$E_g$(CuTe2Br) = 1.2 eV.

The valence and conduction bands of Cu3YTe3 are separated by around 0.72 eV.